According to lab measurements, BaMoO3 (cubic perovskite) has a shear modulus of 94 GPa.
According to lab measurements, Al2SiO4F2 (topaz, T13, axes 1 and 3, along ac) has a shear modulus of 132.7 GPa.
According to lab measurements, NaCl (Voigt average from experimental elastic constants) has a shear modulus of 14.9 GPa.
In the laboratory, MgO (ceramic, porosity 2%, 1673 K) shows a shear modulus of 35.31 GPa.
In the laboratory, Si (quasi-isotropic, 298 K) shows a shear modulus of 65.97 GPa.
According to lab measurements, Ti (commercial purity) has a shear modulus of 41 GPa.
According to lab measurements, TiC0.91 (298 K) has a shear modulus of 186 GPa.
In the laboratory, SiO2 (P42/mnm, stishovite, 298 K) shows a shear modulus of 204 GPa.
According to lab measurements, CsI has a shear modulus of 7.3 GPa.
In the laboratory, Gd shows a shear modulus of 22.3 GPa.
According to lab measurements, Fe0.9943Mo0.0057 (minor C, Si, Mn, 0.27% Ni impurities, 298 K) has a shear modulus of 79.92 GPa.
In the laboratory, K (cubic, 298 K) shows a shear modulus of 0.81 GPa.
According to lab measurements, W has a shear modulus of 160.2 GPa.
According to lab measurements, Ba0.075Sr0.025Yb0.1Co4Sb12 (Im-3, polycrystal, skutterudite, 99.4% dense, 298 K) has a shear modulus of 59 GPa.
According to lab measurements, Ru has a shear modulus of 173 GPa.
According to lab measurements, Ni has a shear modulus of 76.69 GPa.